Experimental results

| composition | density [g/cm³], experimental |
|---|---|
| SbI3 (trigonal) | 4.921 |
| KAlSiO4 (kaliophilite, hexagonal, specific gravity of mineral) | 2.61 |
| XeF6 (phase I, monoclinic) | 3.56 |
| FeSO4(H2O)6 (C2/c, ferrohexahydrite, calculated from X-ray cell) | 1.934 |
| Pb2Cu(OH)(SO4)(AsO4) (arsentsumebite) | 6.46 |
| BaLiF3 | 5.24 |
| Ni2P (300 K) | 7.33 |
| BaSO4 (barite, approximate, from specific gravity) | 4.5 |
| Na2Al2Si3O10(H2O)2 (Fdd2, natrolite, specific gravity of mineral) | 2.25 |
| BaAl12O19 (hexagonal) | 3.64 |
| Ge (printed as specific gravity) | 5.4 |
| Zr3RhH5.5 (amorphous) | 6.54 |
| Sc(H2O)2(BP2O8)(H2O) (hexagonal, calculated from X-ray cell) | 2.378 |
| Li0.5Fe2.5O4 (ordered structure) | 4.75 |
| BP | 2.89 |
| MgF2 (ceramic, hot-pressed) | 3.17 |
| W (bcc, theoretical density) | 19.35 |
| Cu2ZnGeS4 (orthorhombic, experimental density) | 4.37 |
| Ba9(Fe2S4)8 (P4/mnc) | 3.9 |
| Cu3VS4 (sulvanite, specific gravity, natural mineral) | 4 |
| TiAl3 (I4/mmm, D0_22) | 3.4 |
| C (amorphous, film, tetrahedral amorphous carbon (ta-C), 80-88% sp3, hydrogen-free) | 3.1 |
| Dy (hexagonal close packed, 293 K) | 8.562 |
| NpAl4 | 6.037 |